Experimental results

According to lab measurements, Ba (298 K) has a bulk modulus of 9.8 GPa.